InVO4 (crystalline phase) by measurement -> density 4.61 g/cm³
CdS (P63mc, greenockite, specific gravity of mineral) by measurement -> density 4.8 g/cm³
Ba3Mn2Fe24O41 (Z-type hexaferrite) by measurement -> density 5.29 g/cm³
La(OH)3 (P63/m, hexagonal) by measurement -> density 4.45 g/cm³